TlInTe2 is a semiconductor. Its band gap is approximately 0.86 eV. Ce2Te3 possesses a band gap of 1.2 eV. What is the band gap of Rh3Te4? It has none, as it is a metal. CsBi4Te6 is a narrow-gap material whose band gap is about 0.1 eV.